Experiments find that MnS (α, 298 K) has a formation enthalpy of -49.5 kcal/mol. Experiment gives Pb3(CO3)2(OH)2 (hydrocerussite) a formation enthalpy of -457.5 kcal/mol.